Laboratory data

formula, source, density [g/cm³]
"K2CO3 (monoclinic, 298 K)", measured, 2.43